In the laboratory, GeO2 (P3221, α-quartz type) shows a unit cell of a = 4.98 Å, c = 5.65 Å.

According to lab measurements, Sr(Mg0.33Nb0.67)O3 (hexagonal ordered perovskite, Ba(Sr0.33Ta0.67)O3 structure) has a unit cell of a = 5.66 Å, c = 6.98 Å.

In the laboratory, CoHg(CNS)4 (I-4) shows a unit cell of a = 11.11 Å, c = 4.38 Å.

According to lab measurements, UO2 (synthetic) has a unit cell of a = 5.47 Å.

According to lab measurements, Cd2InSe3I (P63mc, wurtzite type) has a unit cell of a = 4.21 Å, c = 6.89 Å.

According to lab measurements, MgPSe3 (R3, FePSe3 type) has a unit cell of a = 6.39 Å, c = 20.12 Å.

According to lab measurements, K2PtF6 (trigonal) has a unit cell of a = 5.76 Å, c = 4.64 Å.

In the laboratory, Be2B3 shows a unit cell of a = 7.25 Å, c = 8.46 Å.

In the laboratory, YCoFe3B (P6/mmm, CeCo4B type, 298 K) shows a unit cell of a = 5.07 Å, c = 6.97 Å.

According to lab measurements, TbI3 (orthorhombic) has a unit cell of a = 4.16 Å, b = 13.98 Å, c = 10 Å.

According to lab measurements, ZnNMn3 (cubic, 298 K) has a unit cell of a = 3.9 Å.

According to lab measurements, Eu0.2Gd0.8FeO3 (orthorhombic, 298 K) has a unit cell of a = 5.35 Å, b = 5.61 Å, c = 7.66 Å.

According to lab measurements, ThC2 (Cg, monoclinic) has a unit cell of a = 6.68 Å, b = 4.22 Å, c = 6.74 Å.

According to lab measurements, Bi2Sr2Ca0.8Na0.2Cu2O8 (ceramic, 2212, nominal composition, oxygen content not determined) has a unit cell of a = 5.43 Å, b = 5.41 Å, c = 30.87 Å.

In the laboratory, Cs2FeCl4 (orthorhombic) shows a unit cell of a = 9.75 Å, b = 13.02 Å, c = 7.48 Å.

According to lab measurements, BaPtP (P213, SrSi2-type derivative) has a unit cell of a = 6.53 Å.

In the laboratory, CsHgCl3 (E2_1 (perovskite type), listed as cubic) shows a unit cell of a = 5.45 Å.

In the laboratory, CuGaGeS4 (tetragonal) shows a unit cell of a = 5.33 Å, c = 10.05 Å.

In the laboratory, NbS2I2 (triclinic) shows a unit cell of a = 6.8 Å, b = 7.23 Å, c = 6.77 Å.

According to lab measurements, MnY2Mn2Ge3O12 (Ia-3d, powder, garnet) has a unit cell of a = 12.39 Å.

In the laboratory, (NH4)2PdCl4 (tetragonal) shows a unit cell of a = 7.22 Å, c = 4.27 Å.

In the laboratory, Ho3FeB7 (Y3FeB7 type, 298 K) shows a unit cell of c = 9.36 Å.

In the laboratory, Fe2Al3(AlSi5O18) (indialite, hexagonal (beryl type)) shows a unit cell of a = 9.86 Å, c = 9.29 Å.

In the laboratory, KMnBP2O7(OH)2 (monoclinic) shows a unit cell of a = 6.66 Å, b = 12.05 Å, c = 9.79 Å.